Measured properties

Experiment gives ICl (β, one of two inequivalent molecules, for I-Cl) a bond length of 2.4 Å. Experiments find that LaMnO3 (orthorhombically distorted perovskite, longest of three Jahn-Teller-split distances, for Mn-O) has a bond length of 2.2 Å. Experiment gives TiO2 (P42/mnm, rutile, two equal bonds of MX6 octahedron, for Ti-O, 15 K) a bond length of 2 Å. Experiment gives Fe40Ni40P20 (amorphous, for Ni-Ni, 298 K) a bond length of 2.5 Å. Experiment gives Ge (Fd-3m, diamond, for Ge-Ge) a bond length of 2.4 Å. Experiments find that Na5P3O10 (central P to shared O, for P-O) has a bond length of 1.6 Å. Experiment gives Cu(H2O)4TiF6 (P21/c, two of three inequivalent Ti-F distances, for Ti-F) a bond length of 1.9 Å. Experiment gives PdSb2 (Pa-3, pyrite type, for Pd-Sb) a bond length of 2.7 Å. Experiment gives BNS2Cl6 (P21/c, shortest of four in BCl4 anion, for B-Cl) a bond length of 1.8 Å. Experiments find that Ti5O9 (P-1, triclinic, mean of Ti(4) octahedron, for Ti-O, 298 K) has a bond length of 2 Å. Experiment gives MgPt(CN)4(H2O)4.5 (metal-metal distance along chain, for Pt-Pt) a bond length of 3.4 Å. Experiment gives PbMo6Se8 (R-3, Chevrel phase, average of four intracluster distances, for Mo-Se) a bond length of 2.6 Å. Experiments find that Ba2Mg(BO3)2 (average over the Ba coordination shell, for Ba-O) has a bond length of 2.8 Å. Experiments find that Mn0.25NbS2 (P63/m, Nb(2) site, longer distance in distorted prism, for Nb-S) has a bond length of 2.5 Å. Experiments find that K2Al2O(OH)6 (mean of 6 K-O, for K-O) has a bond length of 2.9 Å. Experiment gives AgZnF3 (Pm-3m, perovskite, for Zn-F) a bond length of 2 Å. Experiment gives RbFeSe2 (C2/c, intra-chain Fe-Fe distance, uniform, for Fe-Fe) a bond length of 2.8 Å. Experiment gives LiNbO3 (longer of two Nb-O distances, for Nb-O, 298 K) a bond length of 2.1 Å. Experiments find that Ni21In2P6 (Fm-3m, C6Cr23 type, for Ni-Ni) has a bond length of 2.4 Å. Experiment gives (UO)2ErS3 (I4/mmm, for U-S) a bond length of 2.9 Å. Experiment gives Rb2MoO4 (Pnma, annealed, for Mo-O) a bond length of 1.8 Å. Experiment gives CrP (Pnma, MnP type, metal-metal distance, for Cr-Cr) a bond length of 2.8 Å. Experiments find that Rb2BeF4 (γ, Rb(II) site, mean of 8 neighbours, for Rb-F) has a bond length of 2.9 Å. Experiments find that Fe2Al8.67O6(OH)2(SiO4)4 (C2/m, staurolite, for Si-O) has a bond length of 1.6 Å. Experiments find that Mg(PO2Cl2)2(POCl3)2 (P-1, P(3)-Cl(8), PO2Cl2 group, for P-Cl) has a bond length of 2 Å. Experiments find that FeAl2O4 (Fd-3m, hercynite, tetrahedral A site, for Fe-O) has a bond length of 2 Å. Experiment gives EuB6 (Pm-3m, CaB6 type, between B6 octahedra, for B-B) a bond length of 1.7 Å. Experiments find that CdF2 (for Cd-F) has a bond length of 2.3 Å. Experiments find that BaSO4 (for S-O, 1283 K) has a bond length of 1.4 Å. Experiments find that UBi (Fm-3m, NaCl type, for U-Bi) has a bond length of 3.2 Å. Experiments find that V (bcc, for V-V) has a bond length of 2.6 Å. Experiments find that NiI2 (CdX2 type (layered), for Ni-I) has a bond length of 2.7 Å.